Reported measurements

ZnO | lab-measured | bulk modulus 142.4 GPa
MgSiO3 (orthorhombic perovskite) | lab-measured | bulk modulus 247 GPa